Measured properties

Si (interstitial Ti, dilute limit, for Ti) | measured | defect level below the conduction band 0.22 eV
Ge (donor, rounded value, for P) | measured | defect level below the conduction band 0.01 eV